composition & method & unit cell \\
\hline
Ce2Co3Ge5 (U2Co3Si5 type) & experiment & a = 9.814 Å, b = 11.84 Å, c = 5.862 Å \\